compound & method & thermal conductivity [W/(m K)] \\
\hline
Zn (173 K) & experiment & 114 \\
Ag (1000 K) & experiment & 374 \\